## Ho2Ni15B6 (Ho2Ni15B6 type)
Experimental results
unit cell: a = 14.22 Å, b = 10.67 Å, c = 9.58 Å

## CaSb4O4(OH)2(SO4)2(H2O)2 (peretaite)
Experimental results
unit cell: a = 24.66 Å, b = 5.6 Å, c = 10.19 Å

## CsVO3 (orthorhombic)
Experimental results
unit cell: a = 5.4 Å

## PrBa2Cu3O7 (nominal oxygen content)
Experimental results
unit cell: a = 3.86 Å, b = 3.91 Å, c = 11.69 Å